As measured, TaB2 (hexagonal) is found to have a melting point of 3000 °C.
Tb(NO3)3(H2O)6 was studied experimentally, and its melting point equals 89.3 °C.
As measured, TaB2 (P6/mmm, AlB2 type) is found to have a melting point of 3150 °C.
As measured, VSi2 (P6222) is found to have a melting point of 1677 °C.
As measured, Ag2Te (high temperature modification) is found to have a melting point of 960 °C.
Zr was studied experimentally, and its melting point equals 1885 °C.
Ba(OH)2(H2O)8 (melts in its water of crystallization) was studied experimentally, and its melting point equals 77.9 °C.
TiFe2 (congruent) was studied experimentally, and its melting point equals 1427 °C.